Measurements on (Pb0.91La0.09)(Zr0.65Ti0.35)O3 (film, 1 um sol-gel relaxor film on platinised Si) yield a breakdown field of 2177 kV/cm.
Measurements on BN (amorphous, film, 80-180 nm film deposited at 800 C, probably too low from Joule heating, 298 K) yield a breakdown field of 6000 kV/cm.
Measurements on BaTiO3 (ceramic, approximate) yield a breakdown field of 50 kV/cm.
By experiment, one obtains for Na0.44Bi0.44Ca0.12Ti0.88Hf0.12O3 (ceramic, critical field in P-E loops at 20 Hz, mixed R3c and P4bm, nominal composition) a breakdown field of 130 kV/cm.
By experiment, one obtains for Ba0.15Sr0.35Bi0.25Na0.25TiO3 (ceramic) a breakdown field of 100 kV/cm.
Measurements on InSb (F-43m, zinc blende, approximate) yield a breakdown field of 1 kV/cm.
Measurements on InAs (77 K) yield a breakdown field of 1 kV/cm.
By experiment, one obtains for Al2O3 (R-3c, ceramic, corundum, 60 Hz AC rms, 0.63 cm thick, 99.9% pure, 1-6 um grains) a breakdown field of 94.5 kV/cm.
Measurements on CaTiO3 (ceramic, spark plasma sintered, fine-grained) yield a breakdown field of 910 kV/cm.